Measured properties

- Ca3Fe2Si3O12 (at 589 nm, andradite garnet): refractive index (experimental) 1.9
- KClO4 (at 486 nm, orthorhombic, middle principal value): refractive index (experimental) 1.5
- CaS2O3(H2O)6 (at 589 nm, triclinic): refractive index (experimental) 1.6
- LiNbO3 (5% MgO-doped, in the basal plane): refractive index (experimental) 2.2